Laboratory data

composition, source, shear modulus [GPa]
"MgSiO3 (enstatite, orthorhombic pyroxene, isotropic average, 298 K)", measured, 75.7
"SiO2 (amorphous, glass, 293 K)", measured, 31.38
"MgCO3 (R-3c, magnesite, isotropic average, 298 K)", measured, 68
"RbCl (Fm-3m, rock salt, Hill average of single-crystal elastic constants, 298 K)", measured, 7.75